Measured properties

## RuSr2Gd0.5Eu0.5Cu2O8 (powder, Ru-1212, tetragonal, 298 K)
Experimental results
unit cell: a = 3.842 Å, c = 11.573 Å

## BaSi2 (P4332, cubic SrSi2 type, metastable phase)
Experimental results
unit cell: a = 6.715 Å

## Ca2Fe1.33Mn0.67O5 (brownmillerite)
Experimental results
unit cell: a = 5.338 Å, b = 15.154 Å, c = 5.501 Å

## UO3 (ε, triclinic)
Experimental results
unit cell: a = 4.002 Å, b = 3.841 Å, c = 4.165 Å

## Bi2Se3 (rhombohedral, 298 K)
Experimental results
unit cell: a = 4.143 Å, c = 28.676 Å

## C (graphite)
Experimental results
unit cell: c = 6.707 Å

## Nd(Rh0.85Ru0.15)4B4 (I41/acd, LuRu4B4 type)
Experimental results
unit cell: a = 7.537 Å, c = 14.969 Å

## Ba2In2O5 (I4cm, tetragonal, intermediate phase, reported at 925-1040 C)
Experimental results
unit cell: a = 6.038 Å, c = 17.069 Å